Measured properties

## CuBrPb2Nb3O10 (P4/mmm)
Experimental results
Curie-Weiss temperature: 17.4 K

## Li4FeSbO6 (C2/m, approximate, fit above 100 K)
Experimental results
Curie-Weiss temperature: -17 K

## HoCoSn (Pnma, TiNiSi type)
Experimental results
Curie-Weiss temperature: 6.5 K

## MnS (β, cubic)
Experimental results
Curie-Weiss temperature: -982 K

## Ag2NiInF7
Experimental results
Curie-Weiss temperature: -39 K

## YFe2O4 (oxygen-deficient, non-stoichiometric)
Experimental results
Curie-Weiss temperature: -400 K

## Ba3Cu2O4Cl2 (Pmma, same for all three axes within error)
Experimental results
Curie-Weiss temperature: 21 K

## Y0.5Ca0.5BaCo4O7 (P63mc, swedenborgite type)
Experimental results
Curie-Weiss temperature: -2200 K

## Ti0.210Ni0.290Ga0.500
Experimental results
Curie-Weiss temperature: 10 K

## UAs
Experimental results
Curie-Weiss temperature: 50 K

## NpCl3 (P63/m, LaCl3 type)
Experimental results
Curie-Weiss temperature: -82 K

## NaPrMnWO6 (P21)
Experimental results
Curie-Weiss temperature: -34 K

## Tb0.4Y0.6Ni2B2C (in the basal plane)
Experimental results
Curie-Weiss temperature: 5.71 K

## RbNiCl3 (polycrystal)
Experimental results
Curie-Weiss temperature: -100 K

## RbFeF3
Experimental results
Curie-Weiss temperature: -88 K

## Er (P63/mmc, hcp, polycrystal or average)
Experimental results
Curie-Weiss temperature: 42.2 K

## Co
Experimental results
Curie-Weiss temperature: 1408 K

## MnF2 (fit from 76 to 295 K)
Experimental results
Curie-Weiss temperature: -97 K

## Gd0.5Er0.5Cr0.9Mn0.1O3 (high-temperature paramagnetic region, 100 Oe)
Experimental results
Curie-Weiss temperature: -28.57 K

## NdCd (Pm-3m, CsCl type, sample with excess rare earth)
Experimental results
Curie-Weiss temperature: 83 K

## YMn6Al6 (I4/mmm, ThMn12 type)
Experimental results
Curie-Weiss temperature: -44 K

## Li2IrO3 (β)
Experimental results
Curie-Weiss temperature: 40 K

## MnAl0.6Fe0.4F5
Experimental results
Curie-Weiss temperature: -122 K

## Ba3CuSbO9 (printed as magnitude, antiferromagnetic coupling)
Experimental results
Curie-Weiss temperature: -55 K

## NdFe4As12 (Im-3, filled skutterudite)
Experimental results
Curie-Weiss temperature: -35 K

## LiMn2O4
Experimental results
Curie-Weiss temperature: -164 K

## (NiCl)Sr2Ta3O10
Experimental results
Curie-Weiss temperature: -125 K

## La0.35Th0.65 (polycrystal, fcc, dilute Ce impurities in this host, host susceptibility subtracted, Curie-Weiss fit, for Ce)
Experimental results
Curie-Weiss temperature: -152 K

## Mn0.1Ag0.9 (approximate, spin-glass alloy)
Experimental results
Curie-Weiss temperature: 6 K

## MnO (Fm-3m, NaCl type)
Experimental results
Curie-Weiss temperature: -610 K

## HoCo2Ge2 (I4/mmm)
Experimental results
Curie-Weiss temperature: 6 K

## TbCo2B2C (along c)
Experimental results
Curie-Weiss temperature: -29.4 K